formula	density (measured) [g/cm³]
V (Im-3m, bcc, 298 K)	6
AsS (P21/c, realgar)	3.6
LiClO4	2.4
Pb3O4 (P-4b2, tetragonal)	9.1
C (Fd-3m, diamond, transparent natural crystals)	3.5
Ca4Al2(OH)12(SO4)(H2O)6 (kuzelite)	2
Al (rolled sheet)	2.7
Ag2O3	7.1